Experimental results

formula	core-level binding energy (measured) [eV]
I (3p1/2, for I)	931
Sb2O5 (film, Sb 3d3/2, surface oxide on InSb, C 1s at 284.8 eV, for Sb)	540.3